Laboratory data

By experiment, one obtains for Mg3N2 (298 K) a formation enthalpy of -110.3 kcal/mol.

By experiment, one obtains for BaF2 (298 K) a formation enthalpy of -287 kcal/mol.

By experiment, one obtains for (NH4)2SO4 (298 K) a formation enthalpy of -282.1 kcal/mol.

Measurements on TcO2 (298 K) yield a formation enthalpy of -103.4 kcal/mol.

By experiment, one obtains for Na2Al2Si3O10 (298 K) a formation enthalpy of -1242 kcal/mol.

Measurements on Ga2S3 (298 K) yield a formation enthalpy of -122.8 kcal/mol.

Measurements on TiB2 (P6/mmm, C32, hexagonal) yield a formation enthalpy of -71 kcal/mol.

By experiment, one obtains for CoCl2 (CdCl2 type, 298 K) a formation enthalpy of -77.8 kcal/mol.

Measurements on Ba(CN)2 (298 K) yield a formation enthalpy of -52.2 kcal/mol.

By experiment, one obtains for ZnBr2 a formation enthalpy of -75.93 kcal/mol.

By experiment, one obtains for TiB2.056 (corrected for C and N impurities, 298 K) a formation enthalpy of -76.14 kcal/mol.

Measurements on KClO3 yield a formation enthalpy of -95.86 kcal/mol.

Measurements on ZnFe2O4 (298 K) yield a formation enthalpy of -281.7 kcal/mol.

Measurements on (NH4)2SO4 (291 K) yield a formation enthalpy of -281.46 kcal/mol.

Measurements on BaH2 (orthorhombic) yield a formation enthalpy of -41 kcal/mol.

By experiment, one obtains for NaH (298 K) a formation enthalpy of -14 kcal/mol.

Measurements on LiN3 (298 K) yield a formation enthalpy of 2.6 kcal/mol.

By experiment, one obtains for Sb2O3 (298 K) a formation enthalpy of -169.9 kcal/mol.

Measurements on Na0.6Ca0.4Al1.4Si2.6O8 (andesine) yield a formation enthalpy of -966 kcal/mol.

Measurements on TaSi2 (P6222, CrSi2 type, 298 K) yield a formation enthalpy of -23.2 kcal/mol.

By experiment, one obtains for NaF (298 K) a formation enthalpy of -137.5 kcal/mol.

By experiment, one obtains for La2S3 (298 K) a formation enthalpy of -296 kcal/mol.

Measurements on FeS (α, 298 K) yield a formation enthalpy of -24 kcal/mol.

By experiment, one obtains for Pu2O3 (hexagonal, integrated partial molar heats, corrected to 298 K, 298 K) a formation enthalpy of -402.7 kcal/mol.

Measurements on MnCl2(H2O) (298 K) yield a formation enthalpy of -188.5 kcal/mol.

Measurements on Mg(NH4)AsO4(H2O)6 yield a formation enthalpy of -800.7 kcal/mol.

Measurements on (NH4)2HPO4 (298 K) yield a formation enthalpy of -376.12 kcal/mol.

Measurements on Cs2O (298 K) yield a formation enthalpy of -82.1 kcal/mol.

Measurements on BeCl2 yield a formation enthalpy of -122 kcal/mol.

Measurements on CaFeSi2O6 (hedenbergite) yield a formation enthalpy of -678.9 kcal/mol.

By experiment, one obtains for Rh2O3 (298 K) a formation enthalpy of -91.5 kcal/mol.

Measurements on RbHS (298 K) yield a formation enthalpy of -62.4 kcal/mol.